{"formula": "Cu (fcc, 298 K)", "source": "measured", "Young's modulus [GPa]": 117.5}
{"formula": "ZnS", "source": "measured", "Young's modulus [GPa]": 86}
{"formula": "Ni (wire or whisker, 298 K)", "source": "measured", "Young's modulus [GPa]": 210}
{"formula": "Au (polycrystal, random grain orientation)", "source": "measured", "Young's modulus [GPa]": 82.7}
{"formula": "ZrO2 (ceramic, structural zirconia ceramic)", "source": "measured", "Young's modulus [GPa]": 200}
{"formula": "As", "source": "measured", "Young's modulus [GPa]": 39.8}
{"formula": "Ni (polycrystal, cold-drawn)", "source": "measured", "Young's modulus [GPa]": 213.7}
{"formula": "Nb (polycrystal, bcc, 99.9 wt% pure, recrystallized)", "source": "measured", "Young's modulus [GPa]": 99}